Laboratory data

Experiment gives Cu2ZnSnS1.4Se2.6 (film, kesterite, nominal formula, Cu-poor film, S/(S+Se) from EDS, external quantum efficiency) an optical gap of 1.16 eV.

Experiments find that TiO2 (I41/amd, anatase, undoped) has an optical gap of 3.28 eV.

Experiments find that Rb3Sb2Br9 (trigonal) has an optical gap of 2.48 eV.

Experiment gives Ga2O3 (β, absorption edge, E parallel to b, polarized optical absorption, along b) an optical gap of 4.9 eV.

Experiment gives Ce2O3 an optical gap of 2.4 eV.

Experiment gives ZrS3 (ZrSe3 type, indirect exciton gap, E perpendicular to b, optical absorption) an optical gap of 2.08 eV.

Experiments find that CuInSe2 (film, two-stage selenization, Cu:In:Se = 24.8:24.9:50.3, approximate, 78 K) has an optical gap of 1.04 eV.

Experiment gives OsAs2 (diffuse reflectance, 298 K) an optical gap of 0.9 eV.

Experiments find that CuInSe2 (tetragonal, direct) has an optical gap of 1.01 eV.

Experiments find that SrTiO3 (perovskite) has an optical gap of 3.3 eV.

Experiment gives SnS (film, direct, source temperature 550 C, optical absorption) an optical gap of 1.18 eV.

Experiment gives GeH0.09 (amorphous, film, extrapolated gap, hydrogenated, sputtered at 410 K, optical absorption) an optical gap of 0.92 eV.

Experiment gives La0.6Y1.4O3 (film, hexagonal, annealed at 600 °C, optical absorption) an optical gap of 5.7 eV.

Experiment gives V2O5 (orthorhombic, optical absorption edge) an optical gap of 2.2 eV.

Experiments find that ZnS (film, grown by SILAR, 600-700 A thick) has an optical gap of 3.67 eV.

Experiments find that Hg0.75Cd0.23Mn0.02Te (p-type, optical absorption, 4.2 K) has an optical gap of 0.21 eV.